Values from experiment

In the laboratory, BeAl2O4 (chrysoberyl, orthorhombic, 298 K) shows a standard entropy of 15.58 cal/(mol K).

In the laboratory, SrTiO3 (298 K) shows a standard entropy of 25.9 cal/(mol K).